Experimental results

According to lab measurements, InN (heterojunction listed as InN/GaN; depends on growth order, with GaN) has a size of the valence band offset of 0.93 eV.
According to lab measurements, AlAs (with Ge) has a size of the valence band offset of 0.78 eV.